In the laboratory, TbB6 (fit 80-300 K) shows a Curie-Weiss temperature of -35 K.

In the laboratory, La0.75Ba0.25Mn0.75Ti0.25O3 (cubic perovskite, approximate) shows a Curie-Weiss temperature of 200 K.